Table 4. Energy gap of some solids
Material	E_g (eV)
zirconium tungstate (ZrW2O8)	4.0
calcium tantalum oxynitride (CaTaO2N)	2.4